PbSe (density-of-states) was studied experimentally, and its electron mass equals 0.3 m_e.